Experiment gives NaCl (for I, 773 to 923 K) a diffusion prefactor D0 of 20 cm²/s.
Experiments find that Fe (γ, for C) has a diffusion prefactor D0 of 0.23 cm²/s.
Experiments find that Fe (α and δ, dilute solution, for S, 1023 to 1723 K) has a diffusion prefactor D0 of 1.35 cm²/s.
Experiment gives BaSiO3 (for Ba) a diffusion prefactor D0 of 500 cm²/s.
Experiments find that Mg (for Mg, in the basal plane, 773 to 903 K) has a diffusion prefactor D0 of 1.8 cm²/s.
Experiments find that KBr (Fm-3m, NaCl type, for Br, 843 to 973 K) has a diffusion prefactor D0 of 0.006 cm²/s.
Experiments find that Ti (for Fe, 1273 to 1473 K) has a diffusion prefactor D0 of 0.0056 cm²/s.
Experiments find that UO2 (polycrystal, for Y, 1423 to 1723 K) has a diffusion prefactor D0 of 6.8e-08 cm²/s.
Experiment gives InSb (for Zn) a diffusion prefactor D0 of 8.7e-10 cm²/s.
Experiments find that KCl (sulfate ion as diffusant, for SO4, 843 to 1013 K) has a diffusion prefactor D0 of 0.187 cm²/s.
Experiments find that Si (open tube, high vacuum, for Al) has a diffusion prefactor D0 of 1.8 cm²/s.
Experiment gives Ti (β, low-temperature term of two-exponential fit, for Sn, 1230 to 1870 K) a diffusion prefactor D0 of 0.00038 cm²/s.